composition, source, density [g/cm³]
Bi4Ti3O12 (tetragonal), experimental, 7.96
"FeOOH (Pnma, goethite (α), natural mineral)", experimental, 4.3
BeO (discontinuous fibre), experimental, 2.9
"Mg(OH)2 (brucite, specific gravity, rounded)", experimental, 2.4
"NH4Cl (solid, cubic, 298 K)", experimental, 1.526
"AgFeS2 (I-42d, chalcopyrite)", experimental, 4.53
ZrC (fcc), experimental, 6.56
"Mg2SiO4 (forsterite, specific gravity, 298 K)", experimental, 3.222
"HfO2 (P21/c, powder, monoclinic)", experimental, 10.3
GaSe (hexagonal (lamellar)), experimental, 5.01
"Sm3Fe5O12 (Ia-3d, garnet)", experimental, 6.235
LiBH4 (orthorhombic), experimental, 0.666
"MgCaSi2O6 (C2/c, diopside, X-ray density from cell)", experimental, 3.273
"TiO2 (P42/mnm, rutile, synthetic, given as specific gravity)", experimental, 4.26
"NiAl (Pm-3m, B2, stoichiometric, approximate)", experimental, 5.9
"Mg2(UO2)(CO3)3(H2O)18 (P21/c, bayleyite, measured specific gravity)", experimental, 2.05